Experimental results

In the laboratory, YbFe4Sb12 (polycrystal, filled skutterudite, fit above 100 K) shows a Curie-Weiss temperature of 40 K.

In the laboratory, CrCl3 (fit to data between 136 and 288 K) shows a Curie-Weiss temperature of 32.5 K.

In the laboratory, Fe0.98O (970 to 1500 K) shows a Curie-Weiss temperature of -40 K.

In the laboratory, YbNi2B2C (Curie-Weiss fit above 150 K, in the basal plane) shows a Curie-Weiss temperature of -191 K.

In the laboratory, EuRu4Sb12 (polycrystal, filled skutterudite) shows a Curie-Weiss temperature of 6.1 K.

In the laboratory, MnS (F-43m, β, B3) shows a Curie-Weiss temperature of -982 K.

According to lab measurements, Fe2Si4O10(OH)2 (ferripyrophyllite) has a Curie-Weiss temperature of -22 K.

In the laboratory, GdNi2 (Fd-3m, C15) shows a Curie-Weiss temperature of 78 K.

In the laboratory, CuSO4(NH4)2SO4(H2O)6 (mean susceptibility, fit above 14 K) shows a Curie-Weiss temperature of -0.3 K.

In the laboratory, Mn4Nb2O9 (P-3c1) shows a Curie-Weiss temperature of -250 K.

According to lab measurements, Cr2S3 (rhombohedral, fitted over 245-940 K) has a Curie-Weiss temperature of -610 K.

In the laboratory, DyCoO3 (powder, fit below 365 K) shows a Curie-Weiss temperature of -3 K.

According to lab measurements, Cr11Ge19 (Mn11Si19 type) has a Curie-Weiss temperature of 170 K.

In the laboratory, ErFeSi3 shows a Curie-Weiss temperature of 65 K.

According to lab measurements, FePO4 (trigonal) has a Curie-Weiss temperature of -60 K.

According to lab measurements, RbMg0.45Mn0.55Cl3 has a Curie-Weiss temperature of -190 K.

In the laboratory, Gd2(SO4)3(H2O)8 shows a Curie-Weiss temperature of 0 K.

According to lab measurements, CeRhSi3 (I4mm, BaNiSn3 type, Curie-Weiss fit above about 150 K, along a) has a Curie-Weiss temperature of -112 K.

In the laboratory, Ce (P63/mmc, β, double close-packed hexagonal, Curie-Weiss fit 50 to 320 K) shows a Curie-Weiss temperature of -41 K.

In the laboratory, Dy2O3 shows a Curie-Weiss temperature of -16 K.

In the laboratory, Yb3Al5O12 (Ia-3d, garnet, low-temperature fit with added temperature-independent term, corrected to spherical sample) shows a Curie-Weiss temperature of 0.139 K.

In the laboratory, Ba2CuF6 (Ba2ZnF6 type) shows a Curie-Weiss temperature of 15 K.

According to lab measurements, CuSO4 has a Curie-Weiss temperature of -72 K.

According to lab measurements, Fe2(SO4)3 (65 to 300 K) has a Curie-Weiss temperature of -65 K.